Measured properties

When (Sn0.43Bi0.57Se)1.164VSe2 (film, misfit layer, Sn1-xBixSe sublattice) is measured, the unit cell is a = 5.996 Å.

Researchers measured ThS2 (orthorhombic) and found that its unit cell is a = 4.268 Å, b = 7.264 Å, c = 8.617 Å.

When HgGa2S4 (chalcopyrite type) is measured, the unit cell is c = 10.21 Å.

Researchers measured BaBi4Ti4O15 (tetragonal perovskite-type subcell) and found that its unit cell is a = 3.84 Å.